Experimental results

Researchers measured Ho (P63/mmc, hcp, 300 K) and found that its elastic constant C11 is 76.2 GPa.

When W (cubic, 297 K) is measured, the elastic constant C11 is 522.39 GPa.

Researchers measured TaC0.90 (298 K) and found that its elastic constant C11 is 505 GPa.

Researchers measured KBr (Fm-3m, NaCl structure, adiabatic, 298 K) and found that its elastic constant C11 is 34.2 GPa.

Researchers measured PbMoO4 and found that its elastic constant C11 is 109.2 GPa.

When KBr (1003 K) is measured, the elastic constant C11 is 15.11 GPa.

When Ni (low reliability, 80 K) is measured, the elastic constant C11 is 260.1 GPa.

When RbBr (140 K) is measured, the elastic constant C11 is 35.97 GPa.

When FeS2 (pyrite, 301 K) is measured, the elastic constant C11 is 385.4 GPa.

When Mo (isothermal, 293 K) is measured, the elastic constant C11 is 460 GPa.

Researchers measured CsBr (Pm-3m, CsCl structure, adiabatic, 298 K) and found that its elastic constant C11 is 30.8 GPa.

Researchers measured MgO (Fm-3m, periclase) and found that its elastic constant C11 is 298.96 GPa.

Researchers measured K (78 K) and found that its elastic constant C11 is 4.05 GPa.

When KAlSi3O8 (microcline, 298 K) is measured, the elastic constant C11 is 67 GPa.

When AlSb (F-43m, ZnS type, adiabatic) is measured, the elastic constant C11 is 89.4 GPa.

When K (low reliability, 298 K) is measured, the elastic constant C11 is 3.71 GPa.